Measured properties

In the laboratory, KNbO3 shows a piezoelectric coefficient e24 of 12 C/m².